| composition | Debye temperature [K], lab-measured |
|---|---|
| Re (calorimetric) | 416 |